compound, source, optical gap [eV]
ZnTe (optical measurements), measured, 2.18
Ag2In2GeS6 (150 K), measured, 2.02
"P (black phosphorus (phosphorene), five layers thick, from PL peak position, photoluminescence)", measured, 0.8
"In2O3 (Ia-3, bixbyite, onset of strong absorption; fundamental gap is smaller and dipole forbidden, optical absorption)", measured, 3.75